[measured] V (at 1500 nm, vacuum arc-melted, polished, rms roughness 0.17 um, 298 K): reflectance = 78.3 %
[measured] Au (film, at 1611 nm): reflectance = 98.2 %
[measured] W (at 550 nm, polished, near-normal 15 deg incidence, 298 K): reflectance = 49.5 %
[measured] Os (at 280 nm, electropolished): reflectance = 65.9 %
[measured] Ni (film, at 1611 nm): reflectance = 84.3 %
[measured] CoAsS (cobaltite, in air): reflectance = 56.2 %
[measured] Cr (at 1060 nm, listed for 0.9-1.1 um band): reflectance = 57 %
[measured] Zn (at 9380 nm, cast): reflectance = 98.1 %
[measured] PtSb0.73Bi0.27 (at 700 nm, stumpflite, R1, polished section): reflectance = 65.2 %
[measured] CuFe2S3 (at 400 nm, cubanite, unpolarised, mean of measurements on natural mineral): reflectance = 19.4 %
[measured] Cu9S5 (at 480 nm, digenite, natural mineral, polished section): reflectance = 25.2 %
[measured] RhAs (Pnma, at 580 nm, cherepanovite, R1, lower of two polarisation values): reflectance = 44.5 %
[measured] CuNi2S4 (Fd-3m, at 546 nm, fletcherite): reflectance = 43.4 %
[measured] PbS (Fm-3m, at 650 nm, galena, natural mineral, polished section): reflectance = 43.7 %
[measured] Ni (at 2480 nm): reflectance = 86.4 %
[measured] MnS (Fm-3m, at 400 nm, alabandite, natural mineral, mean of measurements, in air): reflectance = 27.6 %
[measured] SnO2 (at 589 nm, cassiterite): reflectance = 10 %
[measured] Cu5AgPbS4 (at 640 nm, furutobeite, R2 polarisation): reflectance = 36.3 %
[measured] Ir (polycrystal, at 1000 nm, fcc, polished): reflectance = 77.6 %
[measured] Ag2Se (P212121, at 640 nm, naumannite, R2, maximum for anisotropic section): reflectance = 35 %
[measured] Mo (at 10600 nm, polished mirror, 1.8 nm smoothness): reflectance = 98.3 %
[measured] AgBiTe2 (volynskite, polished ore mineral, visible light, rounded): reflectance = 54 %
[measured] PbTe (at 486 nm, altaite, natural mineral, polished section): reflectance = 69.7 %
[measured] FeSb2S4 (at 400 nm, berthierite, R1, polished section): reflectance = 33 %